compound & method & smallest direct gap [eV] \\
\hline
Mg2Sn & experiment & 1.2 \\
CdGa2Se4 (I-4, optical absorption) & experiment & 2.4 \\
Fe2O3 (R-3c, film, hematite, direct optical gap, pyrolysis film, optical absorption) & experiment & 2.1 \\
Cu3N (film, deposited at N2 flow ratio 0.7, 5.0 Pa, Tauc plot) & experiment & 2.2 \\